- Pd3Pb2Se2 (experimental density): density (lab-measured) 9.89 g/cm³
- Cu2O (cuprite, mineral, listed as specific gravity): density (lab-measured) 6.1 g/cm³
- SbCl3 (298 K): density (lab-measured) 3.1 g/cm³
- Th7Se12 (P63/m, Th7Se12 type, X-ray density): density (lab-measured) 8.7 g/cm³
- Na2SO3(H2O)7: density (lab-measured) 1.6 g/cm³
- YAsO4 (I41/amd, chernovite (zircon type)): density (lab-measured) 4.85 g/cm³
- Cu (hard-drawn wire, from specific gravity): density (lab-measured) 8.89 g/cm³
- Ir (300 K): density (lab-measured) 22.6 g/cm³
- Pt0.85Ir0.15: density (lab-measured) 21.57 g/cm³
- PtCo (annealed, partially ordered): density (lab-measured) 15.74 g/cm³
- Pb4In9S17 (orthorhombic): density (lab-measured) 6 g/cm³
- NaF (villiaumite, 298 K): density (lab-measured) 2.79 g/cm³
- MgSO4 (orthorhombic): density (lab-measured) 2.93 g/cm³
- NH4CN (tetragonal): density (lab-measured) 1.1 g/cm³
- Hf (hcp, commercially pure, 0.2-3% Zr, 298 K): density (lab-measured) 13.31 g/cm³
- MgCl2(H2O)6 (85 K): density (lab-measured) 1.6039 g/cm³
- Ca2Al2SiO6(OH)2 (bicchulite): density (lab-measured) 2.75 g/cm³
- C (Fd-3m, diamond, 298 K): density (lab-measured) 3.512 g/cm³
- Ca19Al(Al10Mg2)Si18O69(OH)9 (P4/n, alumovesuvianite): density (lab-measured) 3.31 g/cm³
- SrF2 (293 K): density (lab-measured) 4.24 g/cm³
- Ag3AsS3 (proustite, 298 K): density (lab-measured) 5.59 g/cm³
- NaAlSiO4 (nepheline, natural mineral, Vishnevya Mts): density (lab-measured) 2.62 g/cm³
- Np (α (A24)): density (lab-measured) 20.45 g/cm³
- LiH (relative density): density (lab-measured) 0.78 g/cm³